compound	diffusion prefactor D0 (measured) [cm²/s]
Se (polycrystal, for Zn)	3.8e-07
Al (for H, 446 to 681 K)	0.61
Cu (for Ir, 1183 to 1303 K)	11
Si (interstitial oxygen, 350 C to melting point, for O)	0.13
Zr (Im-3m, β (bcc), for Zr)	8.5e-05
Si (neutral vacancy component, for P)	3.9
Pt (for Pt)	0.8
NaCl (intrinsic region, 0.005% CdCl2 doped, for Na)	3.1